Some typical values of the band gap are 1.42 eV for Pb₂GeSe₄, 1.36 eV for Fe₂GeS₄, 3.26 eV for BaGa₂GeS₆, 3.0 eV for K₄GeP₄S₁₂, 1.57 eV for Ag₂BaGeSe₄ and 0 eV for CeNi₂Ge₂.